Band gap
- BN (hexagonal): 5.96 eV
- Cd12Ge17B8O58: 4.27 eV